- MnF2: heat of fusion (lab-measured) 25 kJ/mol
- K: heat of fusion (lab-measured) 2.4 kJ/mol
- P (white): heat of fusion (lab-measured) 0.625 kJ/mol
- Sn: heat of fusion (lab-measured) 6.956 kJ/mol
- AlCl3: heat of fusion (lab-measured) 35.35 kJ/mol
- CdI2: heat of fusion (lab-measured) 15.31 kJ/mol
- Mg (P63/mmc, hcp): heat of fusion (lab-measured) 8.78 kJ/mol
- PuF6: heat of fusion (lab-measured) 18.7 kJ/mol
- CaBr2: heat of fusion (lab-measured) 28.87 kJ/mol
- Na2S2O3(H2O)5 (incongruent melting): heat of fusion (lab-measured) 49.8 kJ/mol
- Na2SiO3: heat of fusion (lab-measured) 52.2 kJ/mol
- OCS: heat of fusion (lab-measured) 4.731 kJ/mol
- Ge (Fd-3m, diamond): heat of fusion (lab-measured) 33.89 kJ/mol
- ScF3 (cubic): heat of fusion (lab-measured) 62.63 kJ/mol
- Li2Si2O5: heat of fusion (lab-measured) 54 kJ/mol
- Na: heat of fusion (lab-measured) 2.6 kJ/mol
- TeCl4 (monoclinic): heat of fusion (lab-measured) 18.83 kJ/mol
- MoCl4: heat of fusion (lab-measured) 16.7 kJ/mol
- AlBr3: heat of fusion (lab-measured) 11.25 kJ/mol
- CuCl2: heat of fusion (lab-measured) 15 kJ/mol
- Tb: heat of fusion (lab-measured) 10.8 kJ/mol
- PbCl2: heat of fusion (lab-measured) 24 kJ/mol
- Ar (solid): heat of fusion (lab-measured) 1.21 kJ/mol
- Pt (Fm-3m, fcc): heat of fusion (lab-measured) 22.175 kJ/mol